{"formula": "Cu2S (β (hexagonal, 110-470 °C), self-diffusion of copper ions, for Cu, 693 K)", "source": "experimental", "diffusion coefficient [cm²/s]": 9e-06}